Reported measurements

## Co3(PO4)2 (for Co)
Measured results
effective paramagnetic moment: 4.81 μB